Values from experiment

According to lab measurements, Ni4Na4(P4O12)3 (I-43d) has a unit cell of a = 14.45 Å. According to lab measurements, Sc2FeRu2.04Ir2.96B2 (P4/mbm, 298 K) has a unit cell of a = 9.38 Å, c = 3 Å. In the laboratory, La1.93Sr0.07CuO4 (oxygen-deficient) shows a unit cell of a = 5.38 Å, b = 5.36 Å, c = 13.2 Å. According to lab measurements, Fe2O3 (maghemite (γ)) has a unit cell of a = 8.35 Å. According to lab measurements, Hf6Cu7Zn16 (Fm-3m, G phase, Mg6Cu16Si7 type, nominal composition) has a unit cell of a = 12.01 Å. According to lab measurements, MnAl2(PO4)2(OH)2(H2O)8 (mangangordonite) has a unit cell of a = 5.26 Å, b = 10.36 Å, c = 7.04 Å. In the laboratory, PdPb (monoclinic, composition possibly slightly richer in Pb than 50 at.%) shows a unit cell of a = 7.09 Å, b = 8.44 Å, c = 5.57 Å. According to lab measurements, YBa2Cu3O7 (orthorhombic, nominal formula) has a unit cell of a = 3.82 Å, b = 3.88 Å, c = 11.68 Å. According to lab measurements, Cr2B (D1_f (Mn4B type)) has a unit cell of a = 14.56 Å, b = 7.32 Å, c = 4.21 Å. In the laboratory, Na0.93WO3 (Pm-3m, perovskite) shows a unit cell of a = 3.85 Å. According to lab measurements, Dy2Ti2O7 (Fd-3m, pyrochlore) has a unit cell of a = 10.1 Å. In the laboratory, Pb0.5NbO3 (P4/mbm, tetragonal tungsten bronze, 843 K) shows a unit cell of a = 12.46 Å, c = 3.91 Å. According to lab measurements, Pt3Ta7 (P42/mnm, D8_b) has a unit cell of a = 9.93 Å, c = 5.16 Å. In the laboratory, TiFe2 (P63/mmc, C14 (MgZn2 type), 298 K) shows a unit cell of c = 7.75 Å. According to lab measurements, PuS (Fm-3m, NaCl type, 298 K) has a unit cell of a = 5.54 Å. According to lab measurements, TiHf0.52 (P63/mmc, α (hcp)) has a unit cell of a = 3.04 Å, c = 4.81 Å. In the laboratory, Th2Ge0.4Si0.6 (silicon solubility limit) shows a unit cell of a = 7.38 Å, c = 6.03 Å. According to lab measurements, RuB1.1 (hexagonal) has a unit cell of a = 2.85 Å, c = 2.85 Å. In the laboratory, Ni76.65Al23.15B0.20 (Pm-3m, powder, L1_2, annealed, 298 K) shows a unit cell of a = 3.57 Å. According to lab measurements, ErFe8.2Mn3.8 (I4/mmm, polycrystal, ThMn12 type, nominal composition, 298 K) has a unit cell of a = 8.46 Å, c = 4.76 Å. In the laboratory, NiP2 (NiP2 type, monoclinic) shows a unit cell of a = 6.37 Å. According to lab measurements, Mg0.47Tl0.53 (Pm-3m, CsCl type) has a unit cell of a = 3.63 Å. According to lab measurements, NaFeTiO4 has a unit cell of a = 9.18 Å, b = 2.96 Å, c = 10.74 Å. According to lab measurements, Br2Sb3F16 has a unit cell of a = 13.58 Å, b = 7.71 Å, c = 14.33 Å. In the laboratory, Re7B3 (P63mc, hexagonal) shows a unit cell of a = 7.5 Å. In the laboratory, BiH(PO3)4 (triclinic) shows a unit cell of a = 8.62 Å, b = 8.87 Å, c = 7.06 Å. According to lab measurements, Pr0.67Sr0.33Mn0.98Fe0.02O3 (ceramic, orthorhombic perovskite, 298 K) has a unit cell of a = 5.45 Å, b = 7.7 Å, c = 5.48 Å. In the laboratory, PbCo3(P2O7)2 shows a unit cell of a = 7.5 Å, b = 9.52 Å, c = 7.75 Å. In the laboratory, Zr3AlN shows a unit cell of a = 3.37 Å, b = 11.5 Å, c = 8.93 Å. According to lab measurements, In53Pd33Tb14 (Im-3, 1/1 approximant, Tsai-type) has a unit cell of a = 15.06 Å. In the laboratory, H2Ca2Nb2TiO10 (I4/mmm, powder, Sr4Ti3O10 type) shows a unit cell of a = 3.84 Å, c = 28.67 Å. According to lab measurements, CdCr2S4 (Fd-3m, H1_1 (spinel type)) has a unit cell of a = 10.21 Å.